Calcium indium sulfide (CaIn2S4)'s bandgap is around 1.98 eV. Another example is SnIn4S8, with a bandgap of about 2.0 eV.